Measured properties

According to lab measurements, In2Se3 (β (hR5), 523 K) has a unit cell of a = 4.05 Å.
According to lab measurements, La2SrAl2O7 (I4/mmm, Ruddlesden-Popper n=2) has a unit cell of a = 3.771 Å, c = 20.197 Å.
According to lab measurements, Sr(Sr0.5Os0.5)O3 (tetragonal perovskite) has a unit cell of a = 8.32 Å, c = 8.12 Å.
In the laboratory, Ba(Ba0.5W0.5)O3 (Fm-3m, (NH4)3FeF6 type) shows a unit cell of a = 8.6 Å.
According to lab measurements, (NH4)2Cd2(SeO4)3(H2O)3 has a unit cell of a = 6.836 Å, b = 19.372 Å, c = 5.69 Å.
According to lab measurements, Cr (Im-3m, bcc) has a unit cell of a = 2.895 Å.
According to lab measurements, Mo3Ga (Pm-3n, β-W type) has a unit cell of a = 4.943 Å.
In the laboratory, TiC shows a unit cell of a = 4.326 Å.
In the laboratory, Np2S3 (D5_8) shows a unit cell of a = 10.32 Å, b = 3.86 Å, c = 10.62 Å.
According to lab measurements, Cu2FeSnSe4 (tetragonal) has a unit cell of a = 5.694 Å.
In the laboratory, LiTlF4 (I41/a, scheelite) shows a unit cell of a = 5.118 Å, c = 10.63 Å.
According to lab measurements, SrGeOSe2 (orthorhombic) has a unit cell of a = 4.652 Å, b = 8.309 Å, c = 12.421 Å.
According to lab measurements, Mo (polycrystal, arc melted) has a unit cell of a = 3.141 Å.
According to lab measurements, TlBa2CaCu2O7 (1212) has a unit cell of c = 12.7 Å.
In the laboratory, PbBi4Se0.35Te6.65 (trigonal, annealed at 500 C and quenched) shows a unit cell of a = 4.392 Å, c = 23.89 Å.
In the laboratory, CdCr2S4 (Fd-3m, spinel) shows a unit cell of a = 10.19 Å.
According to lab measurements, NbN0.50 (P63/mmc, L'3 (W2C)) has a unit cell of a = 3.056 Å, c = 4.957 Å.
According to lab measurements, GeSnSb4Te8 (orthorhombic) has a unit cell of a = 4.92 Å, b = 9.43 Å, c = 18.05 Å.
In the laboratory, Fe2.4Ti0.6O4 (Fd-3m, titanomagnetite, spinel) shows a unit cell of a = 8.485 Å.
According to lab measurements, EuPd3S4 (Pm-3n, powder, NaPt3O4 type) has a unit cell of a = 6.675 Å.
In the laboratory, MnTa2O6 (columbite) shows a unit cell of b = 5.768 Å.
In the laboratory, AuSn (P63/mmc, B8_1) shows a unit cell of a = 4.322 Å, c = 5.522 Å.
In the laboratory, Ni13P3Sn8 (T4, triclinic Ni13P3Sn8 type) shows a unit cell of b = 21.938 Å.
In the laboratory, Ni2MnGa0.98Cu0.02 (Fm-3m, L2_1, 298 K) shows a unit cell of a = 5.821 Å.